Measured properties

Researchers measured CsPrSiS4 (orthorhombic, calculated from X-ray cell) and found that its density is 3.71 g/cm³.